For CaCsFe4As4, the band gap is zero. Eg(Cu3AsS4) = 1.24 eV.